## Sr
Measured results
density: 2.7 g/cm³

## Rh5Be22
Measured results
density: 4.781 g/cm³

## Ag0.798Pd0.202 (polycrystal, annealed)
Measured results
density: 10.7 g/cm³

## TaCl4 (C2/m, monoclinic, X-ray density)
Measured results
density: 4.32 g/cm³